Laboratory data

Measurements on Rb2Pd(CN)4(H2O) (Pnna, C(1) site, for Pd-C) yield a bond length of 2 Å.